composition, source, unit cell
"RhAsO4 (P42/mnm, powder, rutile, statistical Rh/As distribution)", lab-measured, "a = 4.46 Å, c = 2.973 Å"
"Ba10(V0.80Mn0.20O4)6F2 (P63/m, apatite)", lab-measured, "a = 10.396 Å, c = 7.844 Å"
"VAl3 (I4/mmm, TiAl3 type, face-centred tetragonal cell)", lab-measured, "a = 5.343 Å, c = 8.325 Å"
"GeS (GeS type, Pnma setting)", lab-measured, "a = 10.47 Å, b = 3.65 Å, c = 4.3 Å"
"La1.6Sr0.2Pr0.2CuO4 (powder, tetragonal)", lab-measured, c = 13.213 Å
"CrCl3 (AlCl3 type, 298 K)", lab-measured, "a = 5.959 Å, b = 10.321 Å, c = 6.114 Å"
PaI3 (PuBr3 type), lab-measured, "a = 4.33 Å, b = 14 Å, c = 10.02 Å"
"SnO2 (P42/mnm, rutile type)", lab-measured, "a = 4.72 Å, c = 3.16 Å"